{"formula": "Fe3B7O13I", "source": "measured", "Néel temperature [K]": 30}
{"formula": "EuFe1.9Co0.1As2 (I4/mmm, polycrystal, BaAl4 type, spin-density-wave order of Fe2As2 layers)", "source": "measured", "Néel temperature [K]": 103}
{"formula": "LiMn1.5Fe0.5O4 (Fd-3m, polycrystal, spinel)", "source": "measured", "Néel temperature [K]": 34}
{"formula": "K2IrCl6 (Fm-3m, K2PtCl6 type)", "source": "measured", "Néel temperature [K]": 3.08}
{"formula": "Mg0.9862Gd0.0138", "source": "measured", "Néel temperature [K]": 13.5}
{"formula": "FeO(OH) (α (goethite))", "source": "measured", "Néel temperature [K]": 400}
{"formula": "La2CuO4 (approximate, near-ideal composition)", "source": "measured", "Néel temperature [K]": 300}
{"formula": "Bi0.7K0.3Ti0.6Fe0.36Co0.04O3 (relaxor with Bi(Fe,Co)O3-rich magnetic clusters)", "source": "measured", "Néel temperature [K]": 670}
{"formula": "KFe4(OH)4(AsO4)3(H2O)8 (approximate)", "source": "measured", "Néel temperature [K]": 6}
{"formula": "Cr2S3 (hexagonal)", "source": "measured", "Néel temperature [K]": 125}
{"formula": "Fe2O3 (amorphous, film, speromagnetic order, made by aerosol thermal decomposition)", "source": "measured", "Néel temperature [K]": 80}
{"formula": "MnSi (P213, B20, helimagnetic ordering, bulk)", "source": "measured", "Néel temperature [K]": 30}